Reported measurements

Cu12Sb4S13 (at 589 nm, tetrahedrite) | experimental | reflectance 32 %
Pd4Sb3 (at 546 nm, ungavaite, R1, in air) | experimental | reflectance 56 %
Al2SiO4F2 (at 22000 nm, topaz, natural crystal, along c) | experimental | reflectance 50 %
FeNi2S4 (at 589 nm, violarite) | experimental | reflectance 44 %
Hg3CrO4S2 (P21/c, at 546 nm, edoylerite, lower of two polarisations) | experimental | reflectance 17 %
AgCuS (Cmcm, at 700 nm, stromeyerite, R2, polished section) | experimental | reflectance 29 %
FeAsS (at 400 nm, arsenopyrite, mean over grains, unpolarised, in air) | experimental | reflectance 52 %
Cu0.24Ni0.76 (at 589.3 nm, composition converted from 75 vol% Ni) | experimental | reflectance 58 %
Au (at 470 nm, native gold) | experimental | reflectance 36 %
Cu (at 450 nm) | experimental | reflectance 53 %
Rh (at 700 nm, polished surface, 293 K) | experimental | reflectance 83 %
Ta (at 500 nm) | experimental | reflectance 45 %